Experiment gives Ni0.8Zn0.2Fe2O4 (ceramic, commercial ferrite, nominal composition, may have minor additions) a saturation magnetisation of 0.39 T.
Experiments find that Pd0.9975Fe0.0025 (extrapolated to 0 K) has a saturation magnetisation of 0.0251 T.
Experiments find that Mn2Ru0.33Ga (film, L2_1, sputtered film on MgO (001), 300 K) has a saturation magnetisation of 0.0603 T.
Experiment gives YCo5 a saturation magnetisation of 1.061 T.
Experiments find that Pt3Mn (annealed, atomically ordered) has a saturation magnetisation of 0.8 T.
Experiment gives Mn0.4Zn0.6Fe2O4 (film, 33 um polycrystalline film on Si, as deposited at 650 C) a saturation magnetisation of 0.424 T.
Experiments find that Ba4Zn1.6Co0.4Fe36O60 (polycrystal, U-type hexaferrite) has a saturation magnetisation of 0.3405 T.
Experiment gives FePt (P4/mmm, film, L1_0, approximate maximum magnetisation, multilayer annealed at 800 C) a saturation magnetisation of 1.445 T.
Experiment gives MgFe2O4 (spinel, depends on heat treatment, 0 K) a saturation magnetisation of 0.176 T.
Experiments find that Sm2Fe17N3 (300 K) has a saturation magnetisation of 1.5 T.
Experiment gives Ni0.5Fe0.5 (298 K) a saturation magnetisation of 1.6 T.
Experiments find that Ni3Mn (Pm-3m, L1_2) has a saturation magnetisation of 1 T.
Experiment gives Ni82Fe18 (film, 100 Å thick) a saturation magnetisation of 1 T.
Experiment gives Y3Fe3.55Sc0.25Ga1.2O12 (film) a saturation magnetisation of 0.018 T.
Experiment gives Eu3Fe5O12 (garnet, 300 K) a saturation magnetisation of 0.11 T.
Experiments find that MgMn0.45Fe1.4Sn0.15O4 (Fd-3m, ceramic, spinel) has a saturation magnetisation of 0.08 T.